Values from experiment

formula, source, linear thermal expansion coefficient [10⁻⁶/K]
Ta, experimental, 6.5
"Al2O3 (R-3c, α (sapphire), along a)", experimental, 6.2
"BaZrO3 (perovskite, approximate value, 303 to 1273 K)", experimental, 7.9
Sr(NO3)2 (348 K), experimental, 32
"BeO (ceramic, 98% BeO, 298 K)", experimental, 6.1
MgO (756 K), experimental, 14
"Ce0.5Nd0.5O1.75 (Fm-3m, fluorite, 293 to 1473 K)", experimental, 12
GaSb (200 K), experimental, 5.8
"Fe (Im-3m, α, from polynomial fit to data, 273 K)", experimental, 11
"CaTh(PO4)2 (brabantite, monoclinic, along a, 298 to 1173 K)", experimental, 12
"ZnO (P63mc, wurtzite)", experimental, 4
Fe (173 to 373 K), experimental, 11